Measured properties

composition & method & density [g/cm³] \\
\hline
Na (solid, 85 K) & experiment & 1.0066 \\
Ag2O (298 K) & experiment & 7.22 \\
Na2Mg3Fe2Si8O22(OH)2 (C2/m, magnesioriebeckite, 298 K) & experiment & 3.102 \\
Y3Al5O12 (Ce-doped) & experiment & 4.55 \\
MgSiO3 (monoclinic) & experiment & 3.28 \\
Ca5(SiO4)2SO4 (Pnma, ternesite) & experiment & 2.969 \\
SrCO3 (strontianite) & experiment & 3.8 \\
SrBi2Nb2O9 & experiment & 7.275 \\
NaHSO4 (triclinic, given as specific gravity) & experiment & 2.435 \\
Fe (99.9% Fe, wrought, approximate, 289 K) & experiment & 7.86 \\
Fe2Si2O6 (ferrosilite) & experiment & 4.014 \\
AgCNO (fulminate) & experiment & 4.09 \\